Experimental results

| composition | microindentation hardness [kgf/mm²], experimental |
|---|---|
| TiN (Fm-3m, B1) | 2000 |
| HfN (load 50 g) | 1640 |